Measured properties

PBr5 by measurement -> formation enthalpy -64 kcal/mol
RbI(NH3)6 by measurement -> formation enthalpy -192 kcal/mol
CsClO4 (298 K) by measurement -> formation enthalpy -103.86 kcal/mol
Cu3P (hexagonal) by measurement -> formation enthalpy -32 kcal/mol